Experimental results

formula	reflectance (measured) [%]
NiAs2 (at 600 nm, pararammelsbergite, mean of measurements, unpolarised light, polished ore section)	59.5
ZnFe2O4 (Fd-3m, franklinite, spinel, visible light)	15
Cu26Fe4Ge4S32 (at 640 nm, germanite, natural mineral, polished section)	24
Au (film, at 1000 nm, fresh thick layer)	98.6
Cd (P63/mmc, at 474 nm, close-packed hexagonal)	74
Rh (film, at 650 nm, fresh vacuum-deposited surface)	79.9
Ir (at 700 nm)	75.5
Pd3HgTe3 (at 546 nm, temagamite, R2)	53.9